Measured properties

| formula | heat of fusion [kJ/mol], lab-measured |
|---|---|
| Na2S2O7 | 40.8 |
| TlI | 14.6 |
| H2SeO4 | 14.32 |
| Tc2O7 | 47.48 |
| BeF2 | 4.7 |
| H2O (ice, rounded to one significant figure) | 6 |
| Na3AlF6 | 107.28 |
| SF6 (at -50.7 C and 2270 hPa) | 5.02 |
| Ti | 14.55 |
| Fe3C | 51.463 |
| ClF3 (solid) | 7.612 |
| ZrF4 | 64.2 |